Measured properties

C (graphite, isosteric, zero-coverage limit, for C2H6, 173.1 to 296.7 K) | experimental | heat of adsorption 0.17 eV
C (graphite, differential heat, limit of zero coverage, for C6H6, 322.6 K) | experimental | heat of adsorption 0.3734 eV
MgO ((100) face, low coverage, vacuum-cleaved, for NO) | experimental | heat of adsorption 0.22 eV
Ni ((111) face, metal-H bond energy, per H atom relative to free atom, for H) | experimental | heat of adsorption 2.7 eV
Ni ((110) face, binding energy relative to free O atom, for O) | experimental | heat of adsorption 5 eV
Mo (polycrystal, mean desorption energy from Arrhenius fit of surface lifetime, per adatom, for Cs, 930 to 1330 K) | experimental | heat of adsorption 2.1 eV
W ((100) face, single adatom binding energy, derived from desorption field relative to W adatom, for Rh) | experimental | heat of adsorption 6.9 eV
W (binding energy of single adsorbed atoms, for Na) | experimental | heat of adsorption 2.73 eV
Ag ((111) face, isosteric, at ordered Xe monolayer coverage, for Xe) | experimental | heat of adsorption 0.28 eV
Ni ((111) face, for CO) | experimental | heat of adsorption 1.21 eV
Pd (fcc, per H atom, relative to free H atom, for H) | experimental | heat of adsorption 2.69 eV
Ni (for C2H4) | experimental | heat of adsorption 2.51 eV